Measurements on Ni76P24 (amorphous, electrodeposited, 298 K) yield a shear modulus of 35 GPa.
Measurements on GaSb (F-43m, zincblende, isotropic polycrystal average) yield a shear modulus of 35 GPa.
By experiment, one obtains for Co a shear modulus of 79 GPa.
Measurements on KI (cubic) yield a shear modulus of 6.2 GPa.
Measurements on Ag (298 K) yield a shear modulus of 28 GPa.
Measurements on Mg1.7Fe0.22H0.16SiO4 (Fd-3m, ringwoodite, isotropic average from single-crystal elastic constants, 298 K) yield a shear modulus of 103 GPa.
By experiment, one obtains for W (quasi-isotropic, 298 K) a shear modulus of 160 GPa.
By experiment, one obtains for SiC (polycrystal, chemical vapour composite, beta-SiC seeded with alpha-SiC grains, 298 K) a shear modulus of 198 GPa.
Measurements on Cu (polycrystal, 298 K) yield a shear modulus of 45 GPa.
By experiment, one obtains for KCl0.618Br0.382 (Fm-3m, rock salt, Hill average from single-crystal constants, 298 K) a shear modulus of 8.7 GPa.
By experiment, one obtains for Ca2.79Fe1.54Mg0.09Al0.59Si3O12 (garnet, 298 K) a shear modulus of 93 GPa.
By experiment, one obtains for Al a shear modulus of 27 GPa.
By experiment, one obtains for Ni (approximate) a shear modulus of 78 GPa.
Measurements on Mn yield a shear modulus of 78 GPa.
Measurements on Si2N2O (ceramic, hot-pressed) yield a shear modulus of 92 GPa.
Measurements on Fe2O3 (R-3c, hematite, sample density 5.007 g/cm3) yield a shear modulus of 81 GPa.
Measurements on ZrN (Fm-3m, cubic rocksalt) yield a shear modulus of 157 GPa.
By experiment, one obtains for Mg1.8Fe0.2SiO4 (Fd-3m, ringwoodite, hydrous, about 1 wt% H2O; VRH average, 298 K) a shear modulus of 103 GPa.
By experiment, one obtains for Mg65Cu25Gd10 (amorphous) a shear modulus of 19 GPa.
Measurements on BaUO3 (cubic perovskite) yield a shear modulus of 46 GPa.
Measurements on Sn (approximate) yield a shear modulus of 17 GPa.
Measurements on AlN (P63mc, wurtzite) yield a shear modulus of 154 GPa.
Measurements on Al (polycrystal, cast, 99% Al) yield a shear modulus of 28 GPa.
Measurements on P2O5 (amorphous) yield a shear modulus of 12 GPa.
By experiment, one obtains for Si (isotropic aggregate from single-crystal elastic constants) a shear modulus of 67 GPa.
Measurements on Mn2SiO4 (Pnma, olivine, Hill average of single-crystal constants, 298 K) yield a shear modulus of 55 GPa.
Measurements on Ti3SiC2 yield a shear modulus of 133 GPa.
Measurements on ZrSiO4 (metamict zircon, metamict, Hill average of single-crystal constants, 298 K) yield a shear modulus of 76 GPa.
By experiment, one obtains for Fe (293 K) a shear modulus of 82 GPa.
By experiment, one obtains for C (Fd-3m, diamond, Voigt-Reuss-Hill average) a shear modulus of 535 GPa.
Measurements on ScAlO3 (perovskite, isotropic aggregate) yield a shear modulus of 140 GPa.
Measurements on Y3Fe5O12 (Ia-3d, garnet, cubic, Hill average of single-crystal constants, 293 K) yield a shear modulus of 78 GPa.